Values from experiment

ZnS (P63mc, wurtzite, 298 K) | lab-measured | formation enthalpy -45.3 kcal/mol
N2H4(HCl)2 (solid, 298 K) | lab-measured | formation enthalpy -90 kcal/mol
TiO (α, 298 K) | lab-measured | formation enthalpy -123.9 kcal/mol
Cr(OH)3 (298 K) | lab-measured | formation enthalpy -242.35 kcal/mol
ZrC (NaCl type) | lab-measured | formation enthalpy -45 kcal/mol
PuCl3 (hexagonal) | lab-measured | formation enthalpy -230 kcal/mol
(NH4)2S2O5 (298 K) | lab-measured | formation enthalpy -299.5 kcal/mol
Al2O3 | lab-measured | formation enthalpy -390 kcal/mol